BeTe (F-43m, sphalerite) | measured | microindentation hardness 1.5 GPa
WC ((001) face, basal plane) | measured | microindentation hardness 21 GPa
W2B (film, 100 g load, boride layer grown on metal at 1300 C for 5 h) | measured | microindentation hardness 22 GPa
TiO | measured | microindentation hardness 13 GPa